Measured properties

- RbFeF3: melting point (lab-measured) 880 °C
- LaCrO3: melting point (lab-measured) 2487 °C
- Se (metallic (grey)): melting point (lab-measured) 220.2 °C
- SnCl2 (orthorhombic): melting point (lab-measured) 247 °C
- Cs2S6: melting point (lab-measured) 186 °C
- Tl3Sn2Se5 (incongruent): melting point (lab-measured) 490 °C
- Rh: melting point (lab-measured) 1967 °C
- LiYF4 (I41/a, scheelite, incongruent): melting point (lab-measured) 810 °C
- Al: melting point (lab-measured) 657.2 °C
- Bi2Te3 (congruent): melting point (lab-measured) 586 °C
- Pd2Cr3 (congruent maximum): melting point (lab-measured) 1398 °C
- CaS: melting point (lab-measured) 2400 °C